{"formula": "UO2.16 (for O, 1073 to 1183 K)", "source": "experimental", "activation energy of diffusion [kJ/mol]": 92}
{"formula": "MgAl2O4 (for O, 1705 to 2012 K)", "source": "experimental", "activation energy of diffusion [kJ/mol]": 439}
{"formula": "W (first of two exponential terms, for W, 1705 to 3409 K)", "source": "experimental", "activation energy of diffusion [kJ/mol]": 526}
{"formula": "Ho2O3 (for O, 1323 to 1547 K)", "source": "experimental", "activation energy of diffusion [kJ/mol]": 170}
{"formula": "Ta (for Ta)", "source": "experimental", "activation energy of diffusion [kJ/mol]": 413}
{"formula": "Fe (δ, for Fe, 1688 to 1783 K)", "source": "experimental", "activation energy of diffusion [kJ/mol]": 239}
{"formula": "Au (polycrystal, for In, 973 to 1273 K)", "source": "experimental", "activation energy of diffusion [kJ/mol]": 154}
{"formula": "Ni75.1Al24.9 (Pm-3m, L1_2, for Mo)", "source": "experimental", "activation energy of diffusion [kJ/mol]": 493}
{"formula": "Fe (α, for N, 226 to 1183 K)", "source": "experimental", "activation energy of diffusion [kJ/mol]": 77}
{"formula": "Mo (for Mo, 2000 to 2200 K)", "source": "experimental", "activation energy of diffusion [kJ/mol]": 465}
{"formula": "Ge (Fd-3m, diamond cubic, for Ge)", "source": "experimental", "activation energy of diffusion [kJ/mol]": 290}
{"formula": "Ni (Fm-3m, fcc, self-diffusion, for Ni)", "source": "experimental", "activation energy of diffusion [kJ/mol]": 281}
{"formula": "Ni0.154Pd0.846 (chemical interdiffusion, for Ni, 900 to 1200 K)", "source": "experimental", "activation energy of diffusion [kJ/mol]": 234}
{"formula": "CdS (for Cu, 673 to 1023 K)", "source": "experimental", "activation energy of diffusion [kJ/mol]": 74}
{"formula": "W (for Mo, 2273 to 2673 K)", "source": "experimental", "activation energy of diffusion [kJ/mol]": 507}
{"formula": "Cr0.201Fe0.799 (polycrystal, bcc, for Ni)", "source": "experimental", "activation energy of diffusion [kJ/mol]": 224}